ZrV2
Forbidden gap: 0 eV

SiZr3
Forbidden gap: 0 eV

Ga3Zr
Forbidden gap: 0 eV

zirconium(IV) selenide (ZrSe2)
Forbidden gap: 1.2 eV